Laboratory data

Q: What Pockels coefficient has been measured for Ba2NaNb5O15 (at 633 nm, r23, low frequency (60 Hz))?
A: 13 pm/V.

Q: What Pockels coefficient has been measured for CdS (at 630 nm, hexagonal, class 6mm, r13)?
A: 1.1 pm/V.

Task: give the experimental result for Bi12GeO20 (I23, at 666 nm, r41, dc).
Answer: Pockels coefficient 3.4 pm/V

Task: give the experimental result for GaAs (F-43m, at 1520 nm, zincblende, r41).
Answer: Pockels coefficient 1.5 pm/V

Task: give the experimental result for CuCl (at 633 nm, cubic -43m, r41, unclamped (low frequency)).
Answer: Pockels coefficient 3.6 pm/V

Q: What Pockels coefficient has been measured for KNbO3 (at 633 nm, r42, low frequency, unclamped)?
A: 380 pm/V.

Q: What Pockels coefficient has been measured for LiNbO3 (at 632.8 nm, r22, clamped, congruent Li/Nb=0.972)?
A: 3.4 pm/V.

Q: What Pockels coefficient has been measured for LiTaO3 (at 3390 nm, r13)?
A: 4.5 pm/V.

Task: give the experimental result for LiNbO3 (at 633 nm, r33, clamped, modulation 1 MHz to 1 THz).
Answer: Pockels coefficient 30.8 pm/V

Q: What Pockels coefficient has been measured for K0.465Na0.465Li0.07Nb0.93Bi0.07O3 (ceramic, perovskite, effective linear coefficient r_c, poled ceramic)?
A: 185 pm/V.

Q: What Pockels coefficient has been measured for ZnTe (at 633 nm, cubic (-43m), r41)?
A: 4.04 pm/V.

Task: give the experimental result for Sn2P2S6 (at 632.8 nm, r111 (r11), unclamped, 298 K).
Answer: Pockels coefficient 174 pm/V

Q: What Pockels coefficient has been measured for Ba2NaNb5O15 (point group mm2, r33, unclamped)?
A: 48 pm/V.

Task: give the experimental result for Bi12GeO20 (at 510 nm, r41, unclamped).
Answer: Pockels coefficient 3 pm/V

Task: give the experimental result for Sr0.75Ba0.25Nb2O6 (at 633 nm, tetragonal tungsten bronze, r33).
Answer: Pockels coefficient 1340 pm/V

Q: What Pockels coefficient has been measured for LiNbO3 (point group 3m, r33, unclamped)?
A: 32 pm/V.

Task: give the experimental result for LiNbO3 (R3c, r22, clamped, congruent composition).
Answer: Pockels coefficient 3.4 pm/V

Task: give the experimental result for Bi12SiO20 (at 633 nm, cubic, point group 23, r41).
Answer: Pockels coefficient 5 pm/V

Task: give the experimental result for ZnO (at 3390 nm, wurtzite, r33, clamped).
Answer: Pockels coefficient 1.9 pm/V

Q: What Pockels coefficient has been measured for LiNbO3 (rhombohedral, 3m, r51 = r42, clamped)?
A: 28 pm/V.

Q: What Pockels coefficient has been measured for GaAs (r41, at 900-1080 nm)?
A: 1.2 pm/V.

Q: What Pockels coefficient has been measured for GaAs (at 1150 nm, r41 (printed as r231), 298 K)?
A: 1.4 pm/V.

Q: What Pockels coefficient has been measured for Ba2NaNb5O15 (at 633 nm, r23, unclamped)?
A: 13 pm/V.

Q: What Pockels coefficient has been measured for KH2AsO4 (tetragonal (-42m), r63)?
A: 10.9 pm/V.